[experimental] MgB4O7(H2O)9 (at 589 nm, hungchaoite, least principal value): refractive index = 1.442
[experimental] KAlSiO4 (at 589 nm, kalsilite, anisotropic crystal): refractive index = 1.54
[experimental] Gd2O3 (film): refractive index = 1.95
[experimental] La2O3 (film, near-infrared): refractive index = 1.83
[experimental] Zn3(PO4)2(H2O)4 (α-hopeite): refractive index = 1.572
[experimental] NH4Er(SO4)2(H2O)2 (at 589 nm, least principal value): refractive index = 1.55
[experimental] C (Fd-3m, diamond, average index): refractive index = 2.43
[experimental] Ca5(AsO4)3(OH) (at 589 nm, johnbaumite, natural mineral, along c): refractive index = 1.684
[experimental] Fe2(SO4)3 (at 589 nm, o, middle principal value): refractive index = 1.814
[experimental] Mn2SiO4 (at 589 nm, tephroite, middle principal value): refractive index = 1.805
[experimental] AlN (at 589 nm): refractive index = 2.19
[experimental] (NH4)2SO4 (at 671 nm, greatest principal value): refractive index = 1.5289
[experimental] Na2Al2Si3O10(H2O)2 (Fdd2, at 589 nm, natrolite, greatest principal value): refractive index = 1.49
[experimental] CaCO3 (R-3c, at 589 nm, calcite, mean of principal indices): refractive index = 1.601
[experimental] AlO(OH) (at 589 nm, III, greatest principal value): refractive index = 1.665
[experimental] (NH4)3Nb(SO4)4 (at 589 nm, greatest principal value): refractive index = 1.645